Laboratory data

According to lab measurements, WSCl4 (shorter of the listed distances for this pair, for W-Cl) has a bond length of 2.37 Å.
According to lab measurements, SrTe (for Sr-Te) has a bond length of 3.331 Å.
In the laboratory, KClO3 (for K-O) shows a bond length of 2.94 Å.
In the laboratory, NaNH4SeO4(H2O)2 (II, Se(II)-O7, for Se-O, 148 K) shows a bond length of 1.629 Å.
According to lab measurements, VS (P63/mmc, NiAs type, for V-S) has a bond length of 2.42 Å.
According to lab measurements, Gd2SiO5 (X1, monoclinic, shortest, Gd1 site (nine-coordinated), for Gd-O) has a bond length of 2.272 Å.
In the laboratory, SrO (Fm-3m, rock-salt, for Sr-O) shows a bond length of 2.567 Å.
According to lab measurements, (NSOCl)3 (α, for S-Cl) has a bond length of 1.995 Å.
According to lab measurements, KBr (for K-Br) has a bond length of 3.304 Å.
In the laboratory, CuSO4(H2O)5 (chalcanthite, mean of four short bonds, for Cu-O) shows a bond length of 1.985 Å.
In the laboratory, AgI (for Ag-I) shows a bond length of 2.81 Å.
According to lab measurements, CsErTa6Br18 (within Ta6 cluster, for Ta-Ta) has a bond length of 2.898 Å.
According to lab measurements, Sr2Si5N8 (Pmn21, shortest Sr(2)-N bond, Sr(2)-N(1), for Sr-N) has a bond length of 2.542 Å.
According to lab measurements, CsSc0.70Br3 (P63/mmc, CsNiCl3 type, for Sc-Sc) has a bond length of 3.1837 Å.
In the laboratory, ICl (α, shorter of two inequivalent I-Cl bonds, for I-Cl) shows a bond length of 2.37 Å.
According to lab measurements, FeGe2 (for Fe-Ge) has a bond length of 2.56 Å.
In the laboratory, CuSO4(H2O)5 (water-sulfate bond with O...O 2.68 A, for O-H) shows a bond length of 0.96 Å.
According to lab measurements, Na2TiSi4O11 (narsarsukite, single longest of 6 bonds, for Ti-O) has a bond length of 2.07 Å.
According to lab measurements, S (orthorhombic S8, for S-S) has a bond length of 2.04 Å.
In the laboratory, Ce (Im-3m, bcc, phase stable above 730 C, for Ce-Ce) shows a bond length of 3.57 Å.
In the laboratory, GaAs (from lattice constant, for Ga-As) shows a bond length of 2.45 Å.
According to lab measurements, Cd2P6O17 (P21/c, mean, six-coordinated Cd, for Cd-O) has a bond length of 2.28 Å.
According to lab measurements, In3.33Mo15Se19 (P63/m, shortest Mo-Mo distance, within Mo triangle, for Mo-Mo) has a bond length of 2.655 Å.
According to lab measurements, Ca3Fe2Si3O12 (Ia-3d, andradite (garnet), for Fe-O) has a bond length of 2.019 Å.
In the laboratory, S (β-S18 (exo-cyclo-S18), monoclinic, mean over the ring, for S-S, 298 K) shows a bond length of 2.078 Å.
According to lab measurements, Gd3Al5O12 (garnet, octahedral Al site, for Al-O) has a bond length of 1.944 Å.
According to lab measurements, CuSiO3(H2O) (R-3, dioptase, approximate, four square planar bonds, for Cu-O) has a bond length of 1.96 Å.
According to lab measurements, SbF5 (bridging F, average, for Sb-F) has a bond length of 2.02 Å.
According to lab measurements, YBa2Cu3O6.35 (P4/mmm, tetragonal, Ba-O(1) bond, for Ba-O) has a bond length of 2.772 Å.
In the laboratory, Zr (P63/mmc, hcp, average of the two near distances, for Zr-Zr, 298 K) shows a bond length of 3.19 Å.
In the laboratory, SrSn(PO4)2 (C2/c, shortest of several distances, for P-O, 298 K) shows a bond length of 1.502 Å.
According to lab measurements, TlTe (I4/mcm, W5Si3 derivative, shortest Tl-Te, for Tl-Te) has a bond length of 3.42 Å.